Laboratory data

Experiments find that Ca3Al2As4 has a unit cell of a = 12.86 Å, b = 10.05 Å, c = 6.57 Å.

Experiment gives NiAs (P63/mmc, NiAs type) a unit cell of a = 3.62 Å, c = 5.04 Å.

Experiment gives PbGeO3 (monoclinic) a unit cell of a = 11.47 Å, b = 12.55 Å, c = 7.24 Å.

Experiments find that MnTiO3 (R-3, ilmenite) has a unit cell of a = 5.14 Å, c = 14.29 Å.